Values from experiment

compound, source, heat of fusion [kcal/mol]
"PuCl3 (at the melting point, from difference of reaction enthalpies)", lab-measured, 14.7
V, lab-measured, 5.002
Ba (β), lab-measured, 1.83
AgCl, lab-measured, 3.05
PbI2, lab-measured, 5.3
NaF, lab-measured, 8.03
K2CrO4, lab-measured, 6.9
NaS2, lab-measured, 2.06
SnBr4, lab-measured, 2.75
BaB4O7 (monoclinic), lab-measured, 20.7
YF3, lab-measured, 6.7
As2O3 (β), lab-measured, 4.4
H2O2 (solid), lab-measured, 2.987
RbF, lab-measured, 5.82
Zn3P2, lab-measured, 40
SrB4O7 (orthorhombic), lab-measured, 33.4
NbF5, lab-measured, 2.92
CsF, lab-measured, 5.19
H2O (ice), lab-measured, 1.45
AgCl, lab-measured, 3.1
PbB4O7, lab-measured, 31.5
FeSi2.33, lab-measured, 25.1
Al (face-centered cubic), lab-measured, 2.55
Li (bcc), lab-measured, 0.71